Values from experiment

compound, source, heat of fusion [kJ/mol]
SnCl4, lab-measured, 9.163